According to lab measurements, Ni3Al (293 K) has a resistivity of 37 μΩ cm.

According to lab measurements, Mo2C (293 K) has a resistivity of 133 μΩ cm.

According to lab measurements, W (commercial purity, 298 K) has a resistivity of 5.7 μΩ cm.

According to lab measurements, Au4Al has a resistivity of 38 μΩ cm.

According to lab measurements, Au (Fm-3m, fcc, 273 K) has a resistivity of 2 μΩ cm.

According to lab measurements, Rh (Fm-3m, fcc, 273 K) has a resistivity of 4.5 μΩ cm.

According to lab measurements, Nb (polycrystal, bcc, 99.97 wt%, recrystallized) has a resistivity of 16 μΩ cm.

In the laboratory, Cu0.989Ni0.011 (99 wt% Cu, 400 K) shows a resistivity of 3.6 μΩ cm.

In the laboratory, In (tetragonal, 293 K) shows a resistivity of 8.4 μΩ cm.

In the laboratory, U (273 K) shows a resistivity of 31 μΩ cm.

According to lab measurements, Fe (400 K) has a resistivity of 16 μΩ cm.

In the laboratory, Au0.9112Pd0.0888 (400 K) shows a resistivity of 6.2 μΩ cm.

According to lab measurements, Ir (1200 K) has a resistivity of 25 μΩ cm.

In the laboratory, Al (polycrystal, high purity, zero magnetic field, 90 K) shows a resistivity of 0.35 μΩ cm.

According to lab measurements, PuRu2 (Fd-3m, MgCu2 type, 300 K) has a resistivity of 112 μΩ cm.

According to lab measurements, Li (293 K) has a resistivity of 9.3 μΩ cm.

In the laboratory, Gd (residual resistivity subtracted, 295 K) shows a resistivity of 134 μΩ cm.

According to lab measurements, Pt (thermocouple wire, 293 K) has a resistivity of 11 μΩ cm.

According to lab measurements, PtCo (ordered face-centred tetragonal, slowly cooled, 23 wt% Co, approximate value) has a resistivity of 27 μΩ cm.

In the laboratory, Cr3C2 (printed as conductivity) shows a resistivity of 75 μΩ cm.

According to lab measurements, Ta (273 K) has a resistivity of 13 μΩ cm.

In the laboratory, TiSi2 (orthorhombic, TiSi2 type, along a, 298 K) shows a resistivity of 11 μΩ cm.

According to lab measurements, Pb (ideal resistivity, 295 K) has a resistivity of 21 μΩ cm.

According to lab measurements, UN (Fm-3m, NaCl type, 1000 K) has a resistivity of 200 μΩ cm.

In the laboratory, Pt0.95Ir0.05 shows a resistivity of 18 μΩ cm.

In the laboratory, Ti (ideal part, residual resistivity subtracted, 77 K) shows a resistivity of 4.5 μΩ cm.

According to lab measurements, W (1473 K) has a resistivity of 39 μΩ cm.

In the laboratory, Co (P63/mmc, hcp, along c, 298 K) shows a resistivity of 10 μΩ cm.

In the laboratory, Au (film, electrodeposited from acid cyanide bath) shows a resistivity of 2.2 μΩ cm.

In the laboratory, Zn (hexagonal, 298 K) shows a resistivity of 5.9 μΩ cm.

In the laboratory, Nb2AsC (300 K) shows a resistivity of 130 μΩ cm.

In the laboratory, Th (residual resistivity subtracted, 150 K) shows a resistivity of 7.2 μΩ cm.